HoTiO3 (powder, non-colinear, R moments in ab plane) | experimental | magnetic order ferrimagnetic
Mn3Ga (polycrystal, tetragonal D0_22, frustrated, ZFC-FC irreversibility) | experimental | magnetic order ferrimagnetic
Ni50Mn25In25 (Fm-3m, L2_1) | experimental | magnetic order ferromagnetic
SrTcO3 (perovskite) | experimental | magnetic order antiferromagnetic
Fe2O3 (maghemite (γ), 300 K) | experimental | magnetic order ferrimagnetic
NpN (rock-salt) | experimental | magnetic order ferromagnetic
UNi2Al3 (coexists with superconductivity) | experimental | magnetic order antiferromagnetic
Bi1.8Lu1.2Fe3.6Al1.4O12 (film, garnet, nominal composition, annealed sputtered film) | experimental | magnetic order ferrimagnetic
HoMo6S8 (Chevrel phase, below 0.7 K) | experimental | magnetic order ferromagnetic
GdBa2Cu3O7 (rare-earth moment ordering, oxygen content near 7) | experimental | magnetic order antiferromagnetic
HoRh4B4 (moments along c) | experimental | magnetic order ferromagnetic
Ni0.3Zn0.7Fe2O4 | experimental | magnetic order ferrimagnetic
UO2 (noncollinear 4-sublattice) | experimental | magnetic order antiferromagnetic
MnF2 (bct magnetic-ion lattice) | experimental | magnetic order antiferromagnetic
Fe3PtN (fcc) | experimental | magnetic order ferromagnetic
Pr0.5Ca0.5MnO3 (CE-type, charge/orbital ordered) | experimental | magnetic order antiferromagnetic
Cr2O3 (4.2 K) | experimental | magnetic order antiferromagnetic
ZrFe1.8Al0.2 (Fd-3m, C15 (MgCu2 type)) | experimental | magnetic order ferromagnetic
Er (helical antiferromagnetic at higher temperature) | experimental | magnetic order ferromagnetic
Fe2O3 (γ, maghemite, defect inverse spinel) | experimental | magnetic order ferrimagnetic
EuGd2O4 (orthorhombic) | experimental | magnetic order antiferromagnetic
CeVO3 (orthorhombic perovskite, canted) | experimental | magnetic order antiferromagnetic
TmRh4B4 (coexists with superconductivity) | experimental | magnetic order antiferromagnetic
SmOs2Si2 | experimental | magnetic order antiferromagnetic